Reported measurements

formula	Schottky barrier for electrons (lab-measured) [eV]
SiC (P63mc, (0001) face, 6H, n-type, Si-face, as-deposited contact, with Pd)	1.11